composition & method & spontaneous polarisation [μC/cm²] \\
\hline
Ba0.33Sr0.67Nb2O6 (300 K) & experiment & 23.3 \\
BaTiO3 (tetragonal, approximate, jump at the Curie point, along c) & experiment & 18 \\